{"formula": "PrAlO3 (R-3c)", "source": "measured", "unit cell": "a = 5.334 Å, c = 12.97 Å"}